Laboratory data

Q: What unit cell has been measured for Ni3Sb (Fm-3m, Fe3Al type (D0_3))?
A: a = 5.96 Å.

Q: What unit cell has been measured for Ba8Ga14.5Sn31.5 (clathrate type I, 298 K)?
A: a = 11.68 Å.

Q: What unit cell has been measured for CsI (Fm-3m, β, rock-salt)?
A: a = 7.66 Å.

Task: give the experimental result for SrLaAlO4.
Answer: unit cell a = 3.756 Å